Values from experiment

In the laboratory, GeS shows a heat of fusion of 21.3 kJ/mol.
In the laboratory, Tb (β) shows a heat of fusion of 10.15 kJ/mol.